As measured, H2O2 (solid) is found to have a heat of fusion of 12 kJ/mol.
K2SiO3 (orthorhombic) was studied experimentally, and its heat of fusion equals 50 kJ/mol.
As measured, LiCl is found to have a heat of fusion of 20 kJ/mol.
Ti (β) was studied experimentally, and its heat of fusion equals 14 kJ/mol.
Cl2 (solid) was studied experimentally, and its heat of fusion equals 6.8 kJ/mol.
As measured, NaOH is found to have a heat of fusion of 6.4 kJ/mol.
Tl was studied experimentally, and its heat of fusion equals 4.3 kJ/mol.
As measured, Na2CO3 is found to have a heat of fusion of 30 kJ/mol.
Mg3Al2Si3O12 (metastable congruent melting) was studied experimentally, and its heat of fusion equals 243 kJ/mol.
Rb2Si4O9 was studied experimentally, and its heat of fusion equals 46 kJ/mol.
As measured, PuF6 is found to have a heat of fusion of 18 kJ/mol.
As measured, Pb is found to have a heat of fusion of 5 kJ/mol.
As measured, B2H6 is found to have a heat of fusion of 4.5 kJ/mol.
Ar (solid, at triple point) was studied experimentally, and its heat of fusion equals 1.2 kJ/mol.
As measured, Bi (rhombohedral) is found to have a heat of fusion of 11 kJ/mol.
As measured, KF is found to have a heat of fusion of 28 kJ/mol.
IF5 was studied experimentally, and its heat of fusion equals 11 kJ/mol.
Na2CO3 was studied experimentally, and its heat of fusion equals 31 kJ/mol.
TlBr (Pm-3m, B2) was studied experimentally, and its heat of fusion equals 16 kJ/mol.
As measured, Si is found to have a heat of fusion of 46 kJ/mol.
As measured, Tb (bcc) is found to have a heat of fusion of 11 kJ/mol.
As measured, Ho (β) is found to have a heat of fusion of 12 kJ/mol.
W was studied experimentally, and its heat of fusion equals 47 kJ/mol.
As measured, V2O5 is found to have a heat of fusion of 65 kJ/mol.